- SiO2 (amorphous, for Cu): activation energy of diffusion (measured) 1.82 eV
- CdS (fast component, for Ag, 573 to 773 K): activation energy of diffusion (measured) 0.8 eV
- Al0.62Ga0.38As (film, intrinsic, As-rich (about 1 atm As), for Ga): activation energy of diffusion (measured) 3.6 eV
- GaAs (for Mg, 1013 to 1297 K): activation energy of diffusion (measured) 1.7 eV
- Se (amorphous, for Te): activation energy of diffusion (measured) 0.53 eV
- Be (for Cu, along c, 973 to 1273 K): activation energy of diffusion (measured) 2.1465 eV
- Mg (P63/mmc, hcp, interdiffusion, for Al): activation energy of diffusion (measured) 1.4868 eV
- Ag (for Al, 873 to 1223 K): activation energy of diffusion (measured) 1.65 eV